As measured, HoNi2B2C (I4/mmm, re-entrant superconductor) is found to have a superconducting temperature of 8 K.
Nb35Ta35Hf10Ti10Zr10 (Im-3m, film, bcc, 600 nm thick) was studied experimentally, and its superconducting temperature equals 5.31 K.